Reported measurements

formula, source, resistivity [μΩ cm]
"Ag (Fm-3m, fcc, bulk value, given as conductivity)", lab-measured, 1.7
"Re (hexagonal, 300 K)", lab-measured, 18